Laboratory data

According to lab measurements, Cu2SrSiS4 (trigonal) has a unit cell of a = 6.069 Å.
In the laboratory, Li5NpO6 (P3112, Li5ReO6 type) shows a unit cell of a = 5.21 Å, c = 14.61 Å.
In the laboratory, TiCl3 (α, 298 K) shows a unit cell of a = 6.12 Å, c = 17.5 Å.
According to lab measurements, Fe0.5Co0.5Si (P213, B20) has a unit cell of a = 4.47 Å.
According to lab measurements, SrCdSiS4 (orthorhombic) has a unit cell of a = 10.282 Å, b = 10.155 Å, c = 6.37 Å.
According to lab measurements, MnLa4S7 (P63, hexagonal) has a unit cell of a = 10.33 Å, c = 5.751 Å.
In the laboratory, Ti3O5 (monoclinic) shows a unit cell of a = 9.828 Å, b = 3.776 Å, c = 9.898 Å.
According to lab measurements, Mn(H2O)6Th(NO3)6(H2O)2 has a unit cell of a = 9.08 Å, b = 8.75 Å, c = 13.61 Å.
In the laboratory, Gd5Fe2B6H6.5 (R-3m, 298 K) shows a unit cell of a = 5.425 Å, c = 24.51 Å.
In the laboratory, Fe3Th7 (hexagonal) shows a unit cell of c = 6.21 Å.
According to lab measurements, BaWO4 (I41/a, tetragonal) has a unit cell of a = 5.613 Å, c = 12.72 Å.
According to lab measurements, V2AlC (P63/mmc, H phase (Cr2AlC type)) has a unit cell of a = 2.913 Å, c = 13.14 Å.
According to lab measurements, GdMn2Ge2 (I4/mmm, powder, ThCr2Si2 type) has a unit cell of a = 4.031 Å, c = 10.9 Å.
In the laboratory, DyCl2 (P4/n, SrBr2 type) shows a unit cell of a = 10.775 Å, c = 6.643 Å.
In the laboratory, Fe3Si (Fm-3m, D03) shows a unit cell of a = 5.662 Å.
According to lab measurements, Sn2SI2 (β, orthorhombic) has a unit cell of a = 17.447 Å.
According to lab measurements, YbRu2 (P63/mmc, MgZn2 type (C14)) has a unit cell of a = 5.223 Å, c = 8.753 Å.
According to lab measurements, Fe11Si5 (Pm-3, Fe11Si5 type) has a unit cell of a = 5.629 Å.
According to lab measurements, FeAsO4(H2O)3.5 (kankite) has a unit cell of a = 18.803 Å, b = 17.49 Å, c = 7.633 Å.
According to lab measurements, PrNi2B2C (I4/mmm, 298 K) has a unit cell of a = 3.712 Å.
In the laboratory, Gd6Co7Ga21 (Ho6Co7Ga21 type) shows a unit cell of a = 16.793 Å, c = 4.163 Å.
In the laboratory, Cu3AsS4 (luzonite) shows a unit cell of a = 5.289 Å, c = 10.44 Å.
In the laboratory, Rh0.248Mn0.752 (γ-Mn (fcc, ordered), ordered, quenched from 800 °C) shows a unit cell of a = 3.812 Å.
In the laboratory, BaCuP2O7 shows a unit cell of a = 7.353 Å, b = 7.578 Å, c = 5.231 Å.